CdSnO3
Energy gap: 3.0 eV

CsMoO3(IO3)
Energy gap: 3.1 eV

CrO3
Energy gap: 2.0 eV

Ca5(PO4)2(SiO4)
Energy gap: 5.16 eV